Measured properties

Researchers measured H3PO4 (ortho) and found that its melting point is 42 °C.
When PdCl2 is measured, the melting point is 679 °C.
When IrSb3 (Im-3, skutterudite, incongruent, peritectic decomposition temperature) is measured, the melting point is 1141 °C.
When BN is measured, the melting point is 2966 °C.